Experimental results

SrPb3 (tetragonally deformed L1_2) was studied experimentally, and its unit cell equals a = 4.96 Å, c = 5.03 Å.